Measured properties

formula	static permittivity (measured)
LiNbO3 (unclamped, congruent, undoped, along c, 298 K)	35